Experiments find that Yb has a melting point of 1100 K. Experiments find that HBr (solid) has a melting point of 184.7 K. Experiments find that TlSe (β, congruent) has a melting point of 620 K. Experiment gives RbBr (cubic) a melting point of 966 K. Experiment gives HfO2 a melting point of 3117 K. Experiment gives SnS (I) a melting point of 1153 K. Experiments find that CeO2 has a melting point of 3000 K. Experiments find that In (body-centred tetragonal) has a melting point of 429.8 K. Experiment gives Rh a melting point of 2250 K. Experiment gives GaP (F-43m, zinc blende, under 35 atm vapour pressure) a melting point of 1743 K. Experiment gives Am (bcc) a melting point of 1449 K. Experiment gives HgSe a melting point of 1063 K.